When CdS (hexagonal, class 6mm) is measured, the piezoelectric coefficient e33 is 0.44 C/m².
Researchers measured Pb(Zr0.54Ti0.46)O3 (ceramic, poled, derived from measured d and compliances, 298 K) and found that its piezoelectric coefficient e33 is 9 C/m².